Laboratory data

compound	unit cell (experimental)
BiLa (Fm-3m, NaCl type)	a = 6.58 Å
CuDy3SiS7 (hexagonal)	a = 9.87 Å